Measured properties

Yb2(SO4)3(H2O)8 (from room-temperature susceptibility, Curie law without Weiss constant, for Yb, 298 K) by measurement -> effective paramagnetic moment 4.4 μB
NiS2 (Pa-3, vaesite, fit to 90-435 K data, for Ni) by measurement -> effective paramagnetic moment 2.7 μB
Sm3S4 (for Sm) by measurement -> effective paramagnetic moment 2.4 μB
NiTiO3 (powder, for Ni) by measurement -> effective paramagnetic moment 3.2 μB
HoAu3 (Pmmn, polycrystal, TiCu3 type, Curie-Weiss fit 200-300 K, for Ho, 200 to 300 K) by measurement -> effective paramagnetic moment 10 μB
Cu4O(SeO3)3 (monoclinic, for Cu) by measurement -> effective paramagnetic moment 1.8 μB
RbMoF6 (from Curie-Weiss fit, for Mo) by measurement -> effective paramagnetic moment 1.8 μB
Sc (for Sc) by measurement -> effective paramagnetic moment 1.8 μB
Pu(SO4)2(H2O)2 (from Curie-Weiss behaviour, for Pu) by measurement -> effective paramagnetic moment 2.9 μB
MnGeO3 (Pbca, orthorhombic, for Mn) by measurement -> effective paramagnetic moment 5.5 μB
U0.90Gd0.10Al2 (for Gd) by measurement -> effective paramagnetic moment 8.3 μB
NpTe2 (P4/nmm, ZrSiS type, for Np) by measurement -> effective paramagnetic moment 2.9 μB
CrS (fit above 560 K, for Cr) by measurement -> effective paramagnetic moment 4.6 μB
Yb0.78Sc0.22CuAl (P-62m, Fe2P type, high-temperature Curie-Weiss fit, up to 1000 K, for Yb) by measurement -> effective paramagnetic moment 4.3 μB
ZrZn2 (Fd-3m, C15 cubic Laves, approximate, Curie-Weiss fit above Curie temperature, for Zr) by measurement -> effective paramagnetic moment 2 μB
CeHg (Pm-3m, CsCl type, for Ce) by measurement -> effective paramagnetic moment 2.7 μB